Reported measurements

composition	unit cell (measured)
ZrC (cF8)	a = 4.69 Å
NdB6 (Pm-3m, D2_1 (CaB6 type))	a = 4.1 Å
CoAs2 (Co-safflorite, deformed marcasite, 299 K)	a = 5.05 Å, b = 5.87 Å, c = 3.13 Å
HfSi (B27 orthorhombic)	a = 6.85 Å, b = 3.75 Å, c = 5.19 Å
NaMn(PO4)(OH)(H2O)2 (ercitite)	a = 5.36 Å, b = 19.89 Å, c = 5.36 Å
NdInO3 (orthorhombic perovskite)	b = 8.12 Å, c = 5.89 Å
Pa2O5 (fluorite-type cubic)	a = 5.46 Å
Ca5(PO4)3F (fluorapatite)	a = 9.39 Å, c = 6.88 Å